Experiments find that NaBr (299 K) has a unit cell of a = 5.973 Å.
Experiment gives CsB9O14 (β, monoclinic) a unit cell of a = 8.56 Å, b = 13.9 Å, c = 9.32 Å.
Experiments find that SiC (β) has a unit cell of a = 4.36 Å.
Experiment gives LaMnO3 (orthorhombic perovskite, Pbnm) a unit cell of a = 5.537 Å, b = 5.747 Å, c = 7.693 Å.
Experiment gives H2 (P63/mmc, Mg type (hcp), 4.2 K) a unit cell of a = 3.771 Å, c = 6.156 Å.
Experiment gives SrRh2 (Fd-3m, MgCu2 type) a unit cell of a = 7.69 Å.
Experiment gives KAl2(Si3AlO10)(OH)2 (muscovite, 298 K) a unit cell of a = 5.191 Å, b = 9.006 Å, c = 20.068 Å.
Experiment gives BiFe0.98Mn0.02O3 (R3c, film, on 80 nm Sr2Bi4Ti5O18 buffer, mixed with Pnma phase) a unit cell of c = 13.828 Å.